Reported measurements

Q: What thermal conductivity has been measured for Cu (low-temperature maximum of pure metal, 10 K)?
A: 196 W/(cm K).

Q: What thermal conductivity has been measured for TiC (1873 K)?
A: 0.47 W/(cm K).